Experimental results

compound, source, reflectance [%]
"FeSbS (P21/c, at 580 nm, gudmundite, R2, higher of two polarisations, natural mineral)", measured, 55
"NiAs (at 546 nm, niccolite, approximate, in air, maximum over crystal orientations)", measured, 52
"Pb19Sb13S35Cl7 (at 620 nm, ardaite, R1, polarised, natural mineral)", measured, 31
"Pb9Sb8S21 (semseyite, visible)", measured, 40
"FeS2 (pyrite, visible light)", measured, 54
"Pt (at 10000 nm, largest of several measurements, 300 K)", measured, 97
"FeAsS (at 420 nm, arsenopyrite, maximum)", measured, 53
"RhNiAs (P4/nmm, at 470 nm, zaccariniite, Cu2Sb type, R1, synthetic)", measured, 49